Measured properties

compound, source, density [g/cm³]
"SnCl2(H2O)2 (monoclinic, specific gravity)", experimental, 2.7
Ge (printed as specific gravity), experimental, 5.3
"Ni11As8 (P41212, maucherite, calculated from X-ray cell)", experimental, 8
"AgBr (Fm-3m, bromyrite, calculated from the unit cell)", experimental, 6.5